Some typical values of the band gap are 0.55 eV for cadmium phosphide and 1.8 eV for CdEr₂S₄.